Experimental results

formula, source, core-level binding energy [eV]
"ZnCO3 (1s, for C)", measured, 289.5
"YBa2Cu3O6 (film, tetragonal, O 1s, bulk plane oxygen, reduced film, for O, 300 K)", measured, 529.2
"NbO2 (film, 3d5/2, in mixed niobium oxide film, for Nb)", measured, 206.8
"Mg(OH)2 (2p, for Mg)", measured, 49.5